Experimental results

Experiment gives Yb (293 K) a density of 7 g/cm³. Experiments find that Xe (solid, 159 K) has a density of 3.41 g/cm³. Experiment gives Pt (printed as specific gravity) a density of 21.37 g/cm³. Experiments find that Cu (polycrystal, vacuum-distilled, 293 K) has a density of 8.933 g/cm³. Experiments find that Cs2LiYBr6 (Ce-doped) has a density of 4.1 g/cm³. Experiments find that ZrSiO4 (zircon, high (crystalline) type) has a density of 4.7 g/cm³. Experiments find that B (whiskers) has a density of 2.3 g/cm³. Experiment gives NaHCa2Al4(CO3)4(OH)10 (tunisite, specific gravity) a density of 2.5 g/cm³. Experiment gives TeF4 (P212121, orthorhombic, from lattice constants) a density of 4.21 g/cm³. Experiment gives Sr (bcc, 887 K) a density of 2.55 g/cm³. Experiment gives Gd2Si2O7 (powder, type E (orthorhombic), 293 K) a density of 5.38 g/cm³. Experiment gives Ni0.943W0.057 (polycrystal, 293 K) a density of 9.55 g/cm³. Experiment gives S (native sulphur) a density of 2 g/cm³. Experiments find that (NH4)4Mo8O26(H2O)4 (P-1, triclinic, X-ray density, formed by drying the 5-hydrate in air) has a density of 3.06 g/cm³. Experiment gives FeScSi2 (Cmce, X-ray density) a density of 4.52 g/cm³. Experiments find that CoF3 (R32) has a density of 3.89 g/cm³.